{"formula": "U3O7 (α, tetragonal)", "source": "lab-measured", "unit cell": "a = 5.46 Å, c = 5.41 Å"}
{"formula": "CsSH (CsCl type)", "source": "lab-measured", "unit cell": "a = 4.3 Å"}
{"formula": "CrICl2", "source": "lab-measured", "unit cell": "a = 6.24 Å, c = 18.7 Å"}
{"formula": "Nb5Si3 (P63/mcm, D8_8)", "source": "lab-measured", "unit cell": "a = 7.54 Å, c = 5.249 Å"}
{"formula": "Cu2ZnGeTe4 (α, tetragonal)", "source": "lab-measured", "unit cell": "c = 11.918 Å"}
{"formula": "Hg3S2I2 (orthorhombic)", "source": "lab-measured", "unit cell": "a = 9.78 Å, b = 18.68 Å, c = 9.43 Å"}
{"formula": "Al13Fe4 (monoclinic m-Al13Fe4)", "source": "lab-measured", "unit cell": "a = 15.488 Å, b = 8.087 Å, c = 12.477 Å"}
{"formula": "Sc4Rh7Ge6 (Im-3m, U4Re7Si6 type)", "source": "lab-measured", "unit cell": "a = 8.126 Å"}
{"formula": "Er0.55La0.45Ba2Cu3O7 (powder, orthorhombic, oxygen content not determined, O7 nominal, 298 K)", "source": "lab-measured", "unit cell": "a = 3.841 Å, b = 3.904 Å, c = 11.712 Å"}
{"formula": "Ne (Fm-3m, fcc, below -243.59 °C)", "source": "lab-measured", "unit cell": "a = 4.462 Å"}
{"formula": "K2Ca(UO2)(CO3)3(H2O)6 (braunerite)", "source": "lab-measured", "unit cell": "a = 17.672 Å, b = 11.607 Å, c = 29.673 Å"}
{"formula": "Bi2Ca2Sr2Cu3O10", "source": "lab-measured", "unit cell": "a = 5.39 Å, b = 5.4 Å, c = 37 Å"}
{"formula": "PuNi2 (Fd-3m, Cu2Mg type, Pu-rich limit)", "source": "lab-measured", "unit cell": "a = 7.141 Å"}
{"formula": "CeTiO3 (tetragonal perovskite, 298 K)", "source": "lab-measured", "unit cell": "a = 5.59 Å, c = 7.868 Å"}
{"formula": "CrO2", "source": "lab-measured", "unit cell": "a = 4.41 Å"}
{"formula": "CuVO3 (CuVO3 I, triclinic distorted ilmenite, 298 K)", "source": "lab-measured", "unit cell": "a = 4.967 Å, b = 5.404 Å, c = 4.914 Å"}
{"formula": "C24HSO4(H2SO4)2 (α, first-stage graphite intercalation compound, stacking repeat distance)", "source": "lab-measured", "unit cell": "c = 7.98 Å"}
{"formula": "YNbO4 (I41/a, scheelite type)", "source": "lab-measured", "unit cell": "a = 5.186 Å, c = 11.075 Å"}
{"formula": "CdMoTeO6 (tetragonal)", "source": "lab-measured", "unit cell": "c = 9.059 Å"}
{"formula": "FeWO4 (monoclinic)", "source": "lab-measured", "unit cell": "a = 4.7 Å, b = 5.69 Å, c = 4.93 Å"}
{"formula": "CaMn(BeOH)2Si5O13(H2O)2 (chiavennite, P21ab setting)", "source": "lab-measured", "unit cell": "a = 8.729 Å, b = 31.326 Å, c = 4.903 Å"}
{"formula": "PrScO3 (orthorhombic)", "source": "lab-measured", "unit cell": "a = 5.615 Å, b = 5.776 Å, c = 8.027 Å"}
{"formula": "Eu2(SO4)3(H2O)8 (alternative cell setting, a and c interchanged)", "source": "lab-measured", "unit cell": "a = 18.25 Å, b = 6.74 Å, c = 13.49 Å"}
{"formula": "HgBa2Ca2Cu3O8 (Hg-1223, tetragonal, oxygen-doped, O8+delta)", "source": "lab-measured", "unit cell": "a = 3.852 Å, c = 15.764 Å"}